Experimental results

- BaTm0.5Ta0.5O3 (Fm-3m, (NH4)3FeF6 type): unit cell (measured) a = 8.406 Å
- Ba2InSbO6 (cubic, small cell, half the doubled cell edge): unit cell (measured) a = 4.13 Å
- Mn2.4Sb2O7.1F0.1 (Fd-3m, powder, pyrochlore, approximate composition from chemical analysis): unit cell (measured) a = 10.141 Å
- Ba2FeMoO6 (I4/mmm, tetragonal double perovskite, 290 K): unit cell (measured) a = 5.71 Å, c = 8.069 Å
- Fe23Yb6 (Fm-3m, Mn23Th6 type): unit cell (measured) a = 11.945 Å
- Nd2Co12Si2B: unit cell (measured) a = 8.621 Å, c = 11.732 Å
- NaAlO2 (R-3m, α-NaFeO2 type): unit cell (measured) a = 2.868 Å, c = 15.88 Å
- Ni6Fe2(OH)16CO3(H2O)4 (reevesite): unit cell (measured) a = 6.15 Å, c = 45.61 Å
- Mg4Al8Si2O20 (sapphirine, triclinic): unit cell (measured) a = 9.85 Å, b = 8.62 Å, c = 9.97 Å
- Pu (α (monoclinic), 294 K): unit cell (measured) a = 6.183 Å, b = 4.822 Å, c = 10.963 Å
- La2Ni2Mg (P4/mbm, Mo2FeB2 type): unit cell (measured) a = 7.654 Å
- NbO2 (I41/a, distorted rutile, tetragonal): unit cell (measured) a = 13.66 Å, c = 5.964 Å